For K2FeGe3Se8, E_g = 1.95 eV. YbFe4P12 is a metallic conductor, and has no band gap.